According to lab measurements, PuO2 (unirradiated, 366 K) has a thermal conductivity of 6.23 W/(m K).